Values from experiment

## Ba2NaNb5O15 (293 K)
Experimental results
piezoelectric coefficient d24: 45 pC/N

## Pb(Mg0.24Nb0.48Ti0.28)O3 (perovskite, 3m, [111]-poled, single-domain, 298 K)
Experimental results
piezoelectric coefficient d24: 2382 pC/N

## KB5O8(H2O)4 (orthorhombic)
Experimental results
piezoelectric coefficient d24: 20.3 pC/N